Values from experiment

Experiments find that Ga has a heat of fusion of 5.656 kJ/mol.
Experiments find that Fe3O4 (I) has a heat of fusion of 138 kJ/mol.
Experiments find that As2O3 has a heat of fusion of 18.4 kJ/mol.
Experiment gives SnBr4 a heat of fusion of 11 kJ/mol.
Experiment gives KBO2 (trigonal) a heat of fusion of 23.85 kJ/mol.
Experiments find that H3PO3 has a heat of fusion of 12.84 kJ/mol.
Experiments find that WCl6 has a heat of fusion of 6.69 kJ/mol.
Experiments find that I2 has a heat of fusion of 15.77 kJ/mol.
Experiment gives CoAl a heat of fusion of 62.8 kJ/mol.
Experiment gives S (monoclinic) a heat of fusion of 1.77 kJ/mol.
Experiment gives Tl a heat of fusion of 4.21 kJ/mol.
Experiment gives SrCl2 a heat of fusion of 16.23 kJ/mol.